By experiment, one obtains for AsSbS3 (getchellite) a melting point of 345 °C.
Measurements on ZnO (hexagonal 6 mm) yield a melting point of 1975 °C.